Measured properties

Cu2S (chalcocite, real part at 2.45 GHz, lossy mineral sample, 373 K) was studied experimentally, and its static permittivity equals 17.14.

As measured, CaO (cubic, at 1 MHz) is found to have a static permittivity of 11.1.

As measured, LiNbO3 (R3c, unclamped, congruent composition, along c, 298 K) is found to have a static permittivity of 28.5.

Zn1.2Ti0.067Zr0.133Fe1.6O4 (α) was studied experimentally, and its static permittivity equals 39.

(NH4)2SO4 (along c, 298 K) was studied experimentally, and its static permittivity equals 9.2.

As measured, LaAlO3 (ceramic, perovskite, at microwave frequency) is found to have a static permittivity of 23.

As measured, Ta2O5 (film, anodic oxide) is found to have a static permittivity of 23.

As measured, PbZr0.51Ti0.49O3 (film, perovskite, low field 100 V/cm, polycrystalline sol-gel film) is found to have a static permittivity of 1200.